Values from experiment

formula, source, defect level above the valence band [eV]
"GaAs (double acceptor, level B, Ga on As site (most likely assignment), apparent thermal activation energy, LPE layer, for Ga antisite)", experimental, 0.7
"SiC (P63mc, 6H, shallow acceptor, cubic-like sites (k1, k2), for Al)", experimental, 0.25
"ZnGeP2 (acceptor, for Ga)", experimental, 0.3
"Si (acceptor, deep level, for Pd)", experimental, 0.34
"GaN (acceptor, third of four Zn-related levels, for Zn)", experimental, 1
"CuCNS (β, donor impurity band, optical absorption edge, approximate, for excess Cu)", experimental, 1.3
"Ge (reported as acceptor, for Mn)", experimental, 0.16
"CdTe (acceptor, presumed Te site, for Bi)", experimental, 0.3
"SiC (P63mc, 6H, deep acceptor, for boron-native defect complex (D center))", experimental, 0.58
"Si (donor, probably interstitial, activation energy, for W)", experimental, 0.4
"GaP (acceptor (-/0), substitutional on cation site, for Mn)", experimental, 0.4
"Si (dominant recombination level, for Pt)", experimental, 0.42
"Si (double donor, H180 level, usually assigned to interstitial Ti, for Ti)", experimental, 0.25
"GaP (acceptor, neutral to singly ionized, substitutional metal site, for Fe)", experimental, 0.7
"Si (acceptor, dilute limit, for Cu)", experimental, 0.49
"Ge (acceptor, deep level, for Mn)", experimental, 0.16
"GaN (film, acceptor level of C on N site, p-type Mg-doped, for C)", experimental, 0.88
"SrTiO3 (acceptor, Fe3+ on Ti site, linear fit extrapolated to 0 K, for Fe)", experimental, 0.94
"GaAs (acceptor, assigned to Jahn-Teller distorted Cu on Ga site, for Cu)", experimental, 0.16
"Si (level H150, hydrogenated p-type, for Pt-H complex)", experimental, 0.3
"Ge (substitutional, double acceptor (2-/-), for Be)", experimental, 0.06
"Si (hole trap, for Ni)", experimental, 0.33
"Si (bistable defect, one of two configurations, for interstitial Cu-substitutional Au pair)", experimental, 0.42
"Ge (positive Au state (Au+/Au0), donor-like, substitutional, for Au)", experimental, 0.05
"ZnGeP2 (acceptor, for Se)", experimental, 0.4
"Si (+/0 transition, 3 MeV proton irradiated, 300 K anneal, for divacancy)", experimental, 0.18
"ZnSe (acceptor, Cu on Zn site, neutral to singly negative, for Cu)", experimental, 0.72
"GaP (acceptor, for Cd)", experimental, 0.097
"Si (hole trap, for (Fe_i)2V2 complex (two interstitial Fe, divacancy))", experimental, 0.085
"CdTe (acceptor, -/0 transition, for Cd vacancy)", experimental, 0.1
"Si (acceptor, for Cu)", experimental, 0.4
"GaAs (double donor, +/++ transition, Ga site, for As antisite)", experimental, 0.52